Laboratory data

Task: give the experimental result for YbB66 (Fm-3c, 1.2e+16 carriers per cm³, YB66 type, p-type, 300 K).
Answer: Seebeck coefficient 170 μV/K

Q: What Seebeck coefficient has been measured for Sc (1000 K)?
A: -5.4 μV/K.

Q: What Seebeck coefficient has been measured for Re (older Pb reference scale, 150 K)?
A: -2.21 μV/K.

Task: give the experimental result for Rb (older Pb reference scale, 300 K).
Answer: Seebeck coefficient -10.23 μV/K

Q: What Seebeck coefficient has been measured for Mg2Si0.2Sn0.8 (polycrystal, 1.8e+20 carriers per cm³, n-type, Sb-doped, Mg excess, 298 K)?
A: -136 μV/K.

Task: give the experimental result for Al70Ni15Co15 (decagonal quasicrystal, along c, 298 K).
Answer: Seebeck coefficient 3.5 μV/K

Q: What Seebeck coefficient has been measured for Zn (in the basal plane, 373 K)?
A: 3.1 μV/K.

Q: What Seebeck coefficient has been measured for Re (orientation average, 150 K)?
A: -2.21 μV/K.

Task: give the experimental result for Pt (573.1 K).
Answer: Seebeck coefficient -11.28 μV/K

Task: give the experimental result for Cr (273 K).
Answer: Seebeck coefficient 20 μV/K

Q: What Seebeck coefficient has been measured for Al65Cu20Co15 (decagonal quasicrystal, along c, 298 K)?
A: 4.5 μV/K.

Q: What Seebeck coefficient has been measured for GeTe (R3m, 8e+20 carriers per cm³, rhombohedral, p-type, carrier density at 300 K, 300 K)?
A: 34 μV/K.

Q: What Seebeck coefficient has been measured for CoNi2S4 (Fd-3m, spinel, 298 K)?
A: -2 μV/K.

Task: give the experimental result for Pb (300 K).
Answer: Seebeck coefficient -1.04 μV/K

Task: give the experimental result for Ni (older Pb reference scale, 200 K).
Answer: Seebeck coefficient -13.5 μV/K

Q: What Seebeck coefficient has been measured for UO2.004 (Fm-3m, 3.6e+18 carriers per cm³, fluorite, p-type, carrier density derived from thermopower, 300 K)?
A: 760 μV/K.

Task: give the experimental result for Y (polycrystal, 1400 K).
Answer: Seebeck coefficient 4.2 μV/K

Task: give the experimental result for LaC2 (I4/mmm, polycrystal, CaC2 type, 293 K).
Answer: Seebeck coefficient -1.8 μV/K

Q: What Seebeck coefficient has been measured for Li (273 K)?
A: 11 μV/K.

Q: What Seebeck coefficient has been measured for Fe3Si?
A: -2 μV/K.

Task: give the experimental result for LaSi2.
Answer: Seebeck coefficient -5 μV/K

Q: What Seebeck coefficient has been measured for Ba8Ga16Ge30 (3.1e+20 carriers per cm³, clathrate, 500 K)?
A: -130 μV/K.

Q: What Seebeck coefficient has been measured for W (1500 K)?
A: 21.3 μV/K.

Task: give the experimental result for La2.25Ca0.778Te4 (polycrystal, 1.3e+21 carriers per cm³, 298 K).
Answer: Seebeck coefficient -37.2 μV/K